Laboratory data

| composition | saturation magnetisation [T], measured |
|---|---|
| CrO2 (film, 1.3 um film, 298 K) | 0.59 |
| Fe (Im-3m, bcc, 0 K) | 2.2 |
| NiFe2O4 (spinel, 0 K) | 0.38 |
| Fe69Co18B13 (amorphous) | 1.9 |
| Ba2Mn2Fe12O22 (Y-type hexagonal ferrite, 293 K) | 0.21 |
| MnBi (293 K) | 0.75 |
| SrRuO3 (Pnma, orthorhombic perovskite, low-temperature value) | 0.2 |
| Fe3O4 (cubic) | 0.63 |
| (Ni0.8Fe0.2)0.94Ho0.06 (film, 30 nm sputtered film on glass, Ta cap) | 0.71 |
| BaFe12O19 (hexagonal) | 0.47 |
| Eu2Er1Ga0.7Fe4.3O12 (Ia-3d, film, garnet, LPE epitaxial film on {110} Gd3Ga5O12) | 0.017 |
| NiFe2O4 (Fd-3m, spinel, 0 K) | 0.38 |